Measured properties

Q: What unit cell has been measured for Cr7S8 (trigonal)?
A: a = 3.459 Å, c = 5.761 Å.

Q: What unit cell has been measured for Mg(UO2)2(PO4)2(H2O)9 (P4/nmm, synthetic)?
A: a = 7.047 Å, c = 19.652 Å.

Q: What unit cell has been measured for Zr (α, hexagonal)?
A: a = 3.23 Å, c = 5.14 Å.

Task: give the experimental result for Cs2AgBiBr6 (Fm-3m, cubic double perovskite, 298 K).
Answer: unit cell a = 11.25 Å

Q: What unit cell has been measured for TlPbAsS3 (richardsollyite)?
A: a = 8.893 Å, b = 8.415 Å, c = 8.575 Å.

Q: What unit cell has been measured for Cu2CoSnSe4 (tetragonal)?
A: a = 5.667 Å.

Task: give the experimental result for NbN0.90 (P-6m2, powder, WC type, γ, high-N phase limit).
Answer: unit cell a = 2.958 Å, c = 2.779 Å

Task: give the experimental result for EuO (Fm-3m, NaCl type, 298 K).
Answer: unit cell a = 5.142 Å